- Zn0.30Fe2.70O4 (K1, 290 K): magnetic anisotropy constant (measured) -0.005 MJ/m³
- Fe0.55Pt0.45 (P4/mmm, film, L1_0, 298 K): magnetic anisotropy constant (measured) 4.6 MJ/m³
- CoFe2O4: magnetic anisotropy constant (measured) 0.5 MJ/m³
- Gd17.5Tb6.5Fe76 (amorphous, film, uniaxial Ku, as deposited, 292 nm thick, Al coated): magnetic anisotropy constant (measured) 0.051 MJ/m³
- Mn1.2Fe1.8O4 (88 K): magnetic anisotropy constant (measured) -0.02 MJ/m³
- Dy (hexagonal, 0 K): magnetic anisotropy constant (measured) -55 MJ/m³
- Ni0.75Fe2.25O4 (K1, 88 K): magnetic anisotropy constant (measured) -0.005 MJ/m³
- Co (Fm-3m, fcc, bulk, cubic fourth-order constant): magnetic anisotropy constant (measured) -0.12 MJ/m³
- Fe0.926Si0.074 (K1, 3.85% Si taken as weight percent, fitted to torque curve at 5800 Oe): magnetic anisotropy constant (measured) 0.029 MJ/m³
- MnAl (L1_0, 298 K): magnetic anisotropy constant (measured) 1.7 MJ/m³
- Co0.7Zn0.3Fe2O4 (Fd-3m, spinel, 293 K): magnetic anisotropy constant (measured) 0.024 MJ/m³
- Zn0.16Fe2.84O4 (K1, 90 K): magnetic anisotropy constant (measured) -0.016 MJ/m³
- NiFe2O4 (298 K): magnetic anisotropy constant (measured) -0.0051 MJ/m³
- GdCo4 (amorphous, film, uniaxial Ku, unannealed): magnetic anisotropy constant (measured) 0.018 MJ/m³
- BaZnFe17O27 (W-type hexaferrite, uniaxial constant K1' of hexagonal crystal, 298 K): magnetic anisotropy constant (measured) 0.24 MJ/m³
- Y3Fe4.995Co0.005O12 (garnet, 293 K): magnetic anisotropy constant (measured) -0.00028 MJ/m³
- Mn0.98Zn0.06Fe1.96O4 (293 K): magnetic anisotropy constant (measured) -0.004 MJ/m³
- Fe0.3Ni0.7 (K1; composition in %, 473 K): magnetic anisotropy constant (measured) 0.0002 MJ/m³
- Mn0.96Co0.056Fe1.97O4 (K1, 290 K): magnetic anisotropy constant (measured) 0.00063 MJ/m³
- Mn0.98Fe1.86O4 (cubic ferrite, 77 K): magnetic anisotropy constant (measured) -0.023 MJ/m³
- Ni0.796Fe0.204 (cooled at 1.2 C/h, more nearly ordered, 298 K): magnetic anisotropy constant (measured) -0.0013 MJ/m³
- Co0.25Pd0.75 (film, perpendicular film anisotropy Ku = MsHk/2, 50 nm sputtered film on MgO seed, nominal composition, approximate): magnetic anisotropy constant (measured) 0.07 MJ/m³
- Ga0.144Fe2.837O4 (K1, 200 K): magnetic anisotropy constant (measured) -0.014 MJ/m³
- CoFe2O4 (K1, 293 K): magnetic anisotropy constant (measured) 0.27 MJ/m³
- Fe0.926Si0.074 (K1, 3.85 percent Si taken as weight percent): magnetic anisotropy constant (measured) 0.027 MJ/m³
- Fe3O4 (cubic ferrite, 298 K): magnetic anisotropy constant (measured) -0.011 MJ/m³
- SrRuO3 (easy-axis anisotropy constant): magnetic anisotropy constant (measured) 0.2 MJ/m³
- BaZnFe17O27 (W-type hexaferrite, 298 K): magnetic anisotropy constant (measured) 0.24 MJ/m³
- BaCoFe17O27 (W-type hexaferrite, uniaxial constant K1' of hexagonal crystal, 298 K): magnetic anisotropy constant (measured) 0.021 MJ/m³
- Mn1.8Fe1.2O4 (88 K): magnetic anisotropy constant (measured) -0.013 MJ/m³
- Ni3Fe (298 K): magnetic anisotropy constant (measured) 0.00012 MJ/m³
- GdCo4B (K1, 225 K): magnetic anisotropy constant (measured) 0.5 MJ/m³